Measurements on GaP (300 K) yield a smallest direct gap of 2.6 eV.

By experiment, one obtains for GaP (E0 transition) a smallest direct gap of 2.76 eV.

By experiment, one obtains for CdIn2Se4 (β, unpolarized, absorption, 300 K) a smallest direct gap of 1.49 eV.

Measurements on AlAs (F-43m, zincblende, optical, 4 K) yield a smallest direct gap of 3.13 eV.